Reported measurements

[experimental] HgS (F-43m, metacinnabar, 298.15 K): formation enthalpy = -47 kJ/mol
[experimental] PuO2 (298.15 K): formation enthalpy = -1060 kJ/mol
[experimental] Ta2Al3 (298 K): formation enthalpy = -95 kJ/mol
[experimental] Fe3O4 (Fd-3m, magnetite, 298.15 K): formation enthalpy = -1120 kJ/mol
[experimental] Fe7S8 (pyrrhotite, 298 K): formation enthalpy = -736 kJ/mol
[experimental] CsOH (α, 298 K): formation enthalpy = -417 kJ/mol
[experimental] MnBr2(H2O)4 (monoclinic, 298 K): formation enthalpy = -1540 kJ/mol
[experimental] ZrF3: formation enthalpy = -1510 kJ/mol
[experimental] AuCl3: formation enthalpy = -110 kJ/mol
[experimental] Sb2O5 (298 K): formation enthalpy = -972 kJ/mol
[experimental] Co3O4: formation enthalpy = -891 kJ/mol
[experimental] HfF4: formation enthalpy = -1930 kJ/mol